Laboratory data

[experimental] ZrB2 (ceramic, hot pressed, grain size 5.5 um, corrected to full density, 298 K): thermal conductivity = 107 W/(m K)
[experimental] ZnO (nonporous, 1073 K): thermal conductivity = 5 W/(m K)
[experimental] NiO (ceramic, corrected to zero porosity, 1073 K): thermal conductivity = 4.6 W/(m K)
[experimental] Nd2S3 (α, 373 K): thermal conductivity = 2.9 W/(m K)
[experimental] C (diamond, CVD diamond): thermal conductivity = 1500 W/(m K)
[experimental] Ag (99.999%, annealed, 100 K): thermal conductivity = 410 W/(m K)
[experimental] Co (polycrystal, 200 K): thermal conductivity = 118 W/(m K)
[experimental] In (400 K): thermal conductivity = 74.5 W/(m K)
[experimental] Nb3Al: thermal conductivity = 12.6 W/(m K)
[experimental] Bi2Te3 (approximate, doped thermoelectric material, 298 K): thermal conductivity = 2 W/(m K)
[experimental] Al2O3 (ceramic, 99% purity ceramic, 298 K): thermal conductivity = 31 W/(m K)
[experimental] Au (bulk): thermal conductivity = 300 W/(m K)
[experimental] Li (sample not very pure, 273 K): thermal conductivity = 71.1 W/(m K)
[experimental] TlInTe2 (lattice part, approximate, 300 K): thermal conductivity = 0.5 W/(m K)
[experimental] NiO (1273 K): thermal conductivity = 4.48 W/(m K)
[experimental] Si3N4 (ceramic, hot pressed): thermal conductivity = 33 W/(m K)
[experimental] Na0.18Ca0.82Al1.82Si2.18O8 (anorthite, 298 K): thermal conductivity = 1.74 W/(m K)
[experimental] Al2O3 (1073 K): thermal conductivity = 7.2 W/(m K)
[experimental] Si3N4 (ceramic, re-sintered reaction-bonded, 976 K): thermal conductivity = 17.7 W/(m K)
[experimental] WC (ceramic, typical value): thermal conductivity = 120 W/(m K)
[experimental] ZnSe (Cr2+ doped laser material, 298 K): thermal conductivity = 18 W/(m K)
[experimental] Cu (173 K): thermal conductivity = 421 W/(m K)
[experimental] ZrO2 (ceramic, TZP ceramic): thermal conductivity = 2.3 W/(m K)
[experimental] GdVO4 (doped with 1% Nd, along c): thermal conductivity = 11.7 W/(m K)
[experimental] Ba0.06Yb0.22Co3.77Fe0.23Sb12 (Im-3, 3e+20 carriers per cm³, filled skutterudite, total, n-type, 298 K): thermal conductivity = 2.44 W/(m K)
[experimental] InAs (polycrystal): thermal conductivity = 26.8 W/(m K)
[experimental] SrF2 (400 K): thermal conductivity = 5.74 W/(m K)
[experimental] Lu1.5Yb1.5Al5O12 (garnet, 50% Yb-doped): thermal conductivity = 7.1 W/(m K)
[experimental] MgAl2O4 (spinel, before irradiation, 293 K): thermal conductivity = 10.5 W/(m K)
[experimental] Ag (Fm-3m, 200 K): thermal conductivity = 430 W/(m K)
[experimental] Si0.7Ge0.3 (p-type, doped thermoelectric alloy, 1300 K): thermal conductivity = 4.84 W/(m K)
[experimental] Cu (commercial purity, oxygen-bearing, 597 K): thermal conductivity = 352 W/(m K)